Measured properties

composition & method & hole mass [m_e] \\
\hline
GaP (cubic (Td), light holes) & experiment & 0.2 \\
Ge (approximate, heavy holes) & experiment & 0.3 \\
Ge (density-of-states) & experiment & 0.37 \\
PbSe (density-of-states, all valleys, band edge, p-type, 120 K) & experiment & 0.11 \\
InAs (F-43m, zincblende, heavy holes) & experiment & 0.57 \\
AgBr (polaron mass, L point, parallel to 111, along [111]) & experiment & 1.71 \\
PbS (300 K) & experiment & 0.25 \\
PbTe (transverse, 298 K) & experiment & 0.02 \\
PbS (rock salt) & experiment & 0.09 \\
Ge (approximate, anisotropy ignored, light holes) & experiment & 0.04 \\
Sn (Fd-3m, α, light holes) & experiment & 0.06 \\
CdSe (B valence band, in the basal plane) & experiment & 0.9 \\